Measured properties

Researchers measured Al2O3 (ceramic, high-density) and found that its Poisson's ratio is 0.23.
Researchers measured Ni (polycrystal, fcc) and found that its Poisson's ratio is 0.3.
When Si (film, polysilicon MEMS layer, 3.5 um thick) is measured, the Poisson's ratio is 0.22.
Researchers measured SiO2 (amorphous, isotropic solid, 298 K) and found that its Poisson's ratio is 0.2.